The forbidden gap is 0 eV for ZrCo2Zn20 and 0 eV for CoB.